Measured properties

formula & method & saturation moment per atom [μB] \\
\hline
RhMn0.55Sb0.45 (P4/mmm, L1_0) & experiment & 0.88 \\
Ni0.912Si0.088 & experiment & 0.28 \\
VCo2O4 (spinel) & experiment & 0.03 \\
Fe1.67Ge (P63/mmc, Ni2In type, average over Fe atoms) & experiment & 0.99 \\